compound & method & elastic constant C12 [GPa] \\
\hline
LiF (adiabatic, 300 K) & experiment & 42 \\
Fe (α) & experiment & 134.7 \\
KCl0.832Br0.168 (298 K) & experiment & 6.88 \\
U (α, 293 K) & experiment & 46 \\